Reported measurements

Cd (γ) | experimental | heat of fusion 6.19 kJ/mol
NaBr | experimental | heat of fusion 26.15 kJ/mol
Ga2Cl4 | experimental | heat of fusion 21.3 kJ/mol
KHSO4 | experimental | heat of fusion 18 kJ/mol
As2S3 | experimental | heat of fusion 29 kJ/mol
Cd0.616Cu0.384 (δ) | experimental | heat of fusion 9.71 kJ/mol
N2 (solid) | experimental | heat of fusion 0.721 kJ/mol
GeCl4 | experimental | heat of fusion 7.53 kJ/mol
Mg (P63/mmc, hcp) | experimental | heat of fusion 8.477 kJ/mol
LiBr | experimental | heat of fusion 17.6 kJ/mol
La | experimental | heat of fusion 6.7 kJ/mol
CrBr3 | experimental | heat of fusion 60 kJ/mol
B2H6 (P63/mmc) | experimental | heat of fusion 4.47 kJ/mol
NaPO3 | experimental | heat of fusion 27.04 kJ/mol
HBr (solid, at the melting point) | experimental | heat of fusion 2.4 kJ/mol
FeTiO3 (ilmenite) | experimental | heat of fusion 90.8 kJ/mol
Na2Si2O5 (orthorhombic) | experimental | heat of fusion 35.56 kJ/mol
Li2CO3 | experimental | heat of fusion 44.8 kJ/mol
I2 | experimental | heat of fusion 15.77 kJ/mol
RbO2 | experimental | heat of fusion 21 kJ/mol
MgO (Fm-3m, periclase) | experimental | heat of fusion 78 kJ/mol
AgI | experimental | heat of fusion 9.4 kJ/mol
NaCl | experimental | heat of fusion 29.3 kJ/mol
AsF3 | experimental | heat of fusion 10.42 kJ/mol